Reported measurements

According to lab measurements, TaC (Fm-3m, rock-salt, for Ta-C) has a bond length of 2.227 Å.
In the laboratory, Sb (amorphous, for Sb-Sb) shows a bond length of 2.87 Å.
In the laboratory, Cr3C2 (orthorhombic, shortest Cr-C distance, for Cr-C) shows a bond length of 2.01 Å.
According to lab measurements, La2C3 (I-43d, Pu2C3 type, for La-La) has a bond length of 3.63 Å.
In the laboratory, SrCuO2 (Cmcm, for Sr-O) shows a bond length of 2.5 Å.
In the laboratory, UCoNiSi2 (I4/mmm, ThCr2Si2 type, for U-(Co,Ni)) shows a bond length of 3.091 Å.
In the laboratory, Pt(NH3)2(NO3)2 (Pbca, cis, for Pt-N) shows a bond length of 2 Å.
According to lab measurements, Ba3Al3P5 (R-3c, Al1-P1 bond, longer of two, for Al-P) has a bond length of 2.474 Å.
According to lab measurements, LiAlSiO4 (β-eucryptite, for Li-O) has a bond length of 2.01 Å.
In the laboratory, CuO (for Cu-O) shows a bond length of 1.956 Å.
In the laboratory, Pt(NH3)4(TcO4)2 (P-1, for Tc-O) shows a bond length of 1.71 Å.
According to lab measurements, Kr (Fm-3m, fcc, at low temperature, for Kr-Kr) has a bond length of 4.03 Å.
In the laboratory, MgH2 (P42/mnm, α, rutile, equatorial H of MgH6 octahedron, for Mg-H) shows a bond length of 1.955 Å.
According to lab measurements, Bi2GeO5 (mean over 5 or 6 nearest O, for Bi-O) has a bond length of 2.35 Å.
In the laboratory, Na0.855K0.045Ba0.1Nb0.9Ti0.1O3 (ceramic, tetragonal, for Nb-O) shows a bond length of 1.9633 Å.
According to lab measurements, BaBiTe3 (P212121, shortest Te-Te contact, between chain Te and adjacent Bi4Te10 segment, for Te-Te) has a bond length of 3.098 Å.
In the laboratory, CaCO3 (Pnma, aragonite, mean of 9 neighbours, for Ca-O) shows a bond length of 2.508 Å.
According to lab measurements, Cu3PS2.36Se1.64 (Cu2 to mixed chalcogen site 3, longer bond, for Cu-(S,Se)) has a bond length of 2.38 Å.
According to lab measurements, Pr2Si2O7 (RE Di A, mean over 8-coordinated Pr site, for Pr-O) has a bond length of 2.52 Å.
In the laboratory, HfAl3 (I4/mmm, D0_23, for Hf-Al) shows a bond length of 2.834 Å.
According to lab measurements, Na2Cu(CO3)2 (equatorial Cu-O in elongated CuO6 octahedron, for Cu-O) has a bond length of 1.93 Å.
In the laboratory, FeAl2O4 (hercynite, mean of six cation-oxygen distances in octahedral site, for Al-O) shows a bond length of 1.937 Å.
In the laboratory, PCl5 (CsCl-type, ionic [PCl4]+[PCl6]-, in tetrahedral PCl4+ ions, for P-Cl) shows a bond length of 1.97 Å.
In the laboratory, BaBiO3 (C2/m, type 1 polymorph, monoclinic I2/m, Bi1-O2 bond, for Bi-O, 298 K) shows a bond length of 2.254 Å.